According to lab measurements, Pr (polycrystal, α, for Zn, 876 to 1040 K) has a diffusion prefactor D0 of 0.18 cm²/s. According to lab measurements, Nb0.6Ti0.4 (chemical interdiffusion, smoothed against composition, for Nb, 1273 to 1863 K) has a diffusion prefactor D0 of 0.0032 cm²/s.